## ThTe3 (ZrSe3 type)
Experimental results
monoclinic angle β: 98.4 °

## Na2Mg3Al2Si8O22(OH)2 (glaucophane II, tremolite type)
Experimental results
monoclinic angle β: 103.67 °

## PbTe5O11 (monoclinic)
Experimental results
monoclinic angle β: 98.12 °

## K4(UO2)(CO3)2(O2)(H2O)2.5
Experimental results
monoclinic angle β: 91.31 °

## Ba4Ga5As8 (monoclinic, 200 K)
Experimental results
monoclinic angle β: 110.01 °

## Cs3(UO2)2(PO4)O2
Experimental results
monoclinic angle β: 114.61 °

## Ca4(Si2B4O10(OH)6)(B3O4(OH)2)2 (howlite)
Experimental results
monoclinic angle β: 104.84 °

## Nb2O5 (B, 298 K)
Experimental results
monoclinic angle β: 105.1 °